Reported measurements

compound, source, static permittivity
"Ba0.85Ca0.15Ti0.95Zr0.05O3 (ceramic, sintered at 1350 C)", lab-measured, 1870